Values from experiment

[measured] ZrO2 (monoclinic): unit cell = a = 5.19 Å, b = 5.21 Å
[measured] KTaO3 (cubic perovskite type): unit cell = a = 3.99 Å
[measured] Li10.35Ge1.35P1.65S12 (tetragonal): unit cell = a = 8.71 Å, c = 12.64 Å
[measured] CaAl2Si7O18(H2O)7 (stellerite): unit cell = a = 13.6 Å, b = 18.22 Å, c = 17.86 Å
[measured] B4.55C (R-3m, polycrystal, rhombohedral): unit cell = a = 5.61 Å, c = 12.08 Å
[measured] ZrBeSi (filled NiAs type): unit cell = a = 3.71 Å, c = 7.19 Å
[measured] Mg3Pr: unit cell = a = 7.42 Å
[measured] Cr3S4 (monoclinic): unit cell = a = 5.96 Å, b = 3.43 Å, c = 11.27 Å
[measured] Ca (Im-3m, bcc, above 450 C, trace nitride present): unit cell = a = 4.48 Å
[measured] Sr1.85Nd0.15FeMoO6 (I4/m, polycrystal, tetragonal double perovskite): unit cell = a = 5.57 Å, c = 7.9 Å
[measured] Ba14CaN6Na21 (293 K): unit cell = a = 21.5 Å, b = 12.66 Å, c = 16.3 Å
[measured] RbV3P4O17.14 (P42/mnm): unit cell = a = 13.65 Å, c = 7.29 Å
[measured] CuUO4(H2O)2 (vandenbrandeite): unit cell = a = 7.86 Å, b = 5.44 Å, c = 6.1 Å
[measured] YbRu3B2 (P6/mmm, hexagonal CeCo3B2 type): unit cell = c = 3.01 Å
[measured] Mn5C2 (Mn5C2 type): unit cell = a = 5.09 Å, b = 4.57 Å, c = 11.66 Å
[measured] Ta1.2S2 (6R, approximate composition): unit cell = a = 3.31 Å
[measured] Ni2Si (powder, δ): unit cell = c = 3.73 Å
[measured] CeS (cubic): unit cell = a = 5.79 Å
[measured] LiNH2 (I-4, tetragonal): unit cell = a = 5.03 Å, c = 10.26 Å
[measured] BaNiS2 (P4/nmm, tetragonal): unit cell = a = 4.43 Å, c = 8.89 Å
[measured] BaSrNb2O6F (Fd-3m, pyrochlore): unit cell = a = 10.53 Å
[measured] HoRh (Pm-3m, CsCl type, 298 K): unit cell = a = 3.38 Å
[measured] EuGaO3 (orthorhombic perovskite-like): unit cell = a = 5.35 Å, b = 5.53 Å, c = 7.63 Å
[measured] Cr2Mg3Al18 (Fd-3m, E phase): unit cell = a = 14.53 Å
[measured] Cu2FeSiS4 (orthorhombic): unit cell = c = 6.14 Å
[measured] InAsF6 (rhombohedral, 200 K): unit cell = a = 7.5 Å, c = 7.75 Å
[measured] GaSbO4 (tetragonal): unit cell = a = 4.6 Å, c = 3.04 Å
[measured] Pu2C3 (I-43d, cubic I-43d, single phase): unit cell = a = 8.13 Å
[measured] Cs2LiNdBr6 (Fm-3m, elpasolite (cubic K2NaAlF6 type)): unit cell = a = 11.18 Å
[measured] Yb5Se7 (Y5S7 type): unit cell = a = 13.07 Å, b = 3.94 Å, c = 12.05 Å
[measured] NaTaO3 (orthorhombic): unit cell = a = 3.88 Å, b = 5.48 Å, c = 5.52 Å
[measured] Fe23Ho6H12 (I4/mmm): unit cell = a = 8.56 Å, c = 12.61 Å